Experimental results

Experiment gives Sn2.3Pb0.7Bi2Se6 (orthorhombic) a unit cell of a = 21.235 Å, b = 4.198 Å, c = 13.846 Å. Experiments find that C70 (film, fcc fullerite, sublimed on silicon substrate) has a unit cell of a = 14.89 Å. Experiment gives NH4Cl (Fm-3m, NaCl type (B1), above 457 K) a unit cell of a = 6.53 Å. Experiment gives Ag7Fe3(P2O7)4 (monoclinic) a unit cell of a = 9.532 Å, b = 8.421 Å, c = 28.021 Å. Experiments find that YCrO3 (GdFeO3-type orthorhombic perovskite, 298 K) has a unit cell of a = 5.243 Å, b = 5.524 Å, c = 7.536 Å. Experiment gives Bi5AgNb4O18 a unit cell of a = 5.492 Å, b = 5.475 Å, c = 24.928 Å. Experiments find that SbTi3 (Pm-3n, A15) has a unit cell of a = 5.217 Å. Experiment gives Li2SiS3 (equilibrium orthorhombic) a unit cell of a = 11.664 Å, b = 6.735 Å, c = 5.926 Å. Experiment gives La3Ge1.48Se7 (hexagonal) a unit cell of c = 6.08 Å. Experiment gives SiO2 (coesite) a unit cell of a = 7.16 Å, b = 12.39 Å, c = 7.16 Å. Experiment gives Fe3(PO4)2 (sarcopside) a unit cell of a = 10.442 Å, b = 4.787 Å, c = 6.029 Å. Experiment gives CdSe (hexagonal) a unit cell of a = 4.299 Å, c = 7.01 Å. Experiment gives Tb3Co4Ge13 (Pm-3n, Y3Co4Ge13 type) a unit cell of a = 8.779 Å. Experiments find that Ba0.975La0.01667TiO3 (powder, tetragonal) has a unit cell of a = 3.994 Å, c = 4.016 Å. Experiments find that Ce0.975Ti2O5.95 (powder, brannerite, 298 K) has a unit cell of a = 9.832 Å, b = 3.753 Å, c = 6.885 Å. Experiments find that Ca10(VO4)6(OH)2 (P63/m, apatite) has a unit cell of c = 6.981 Å.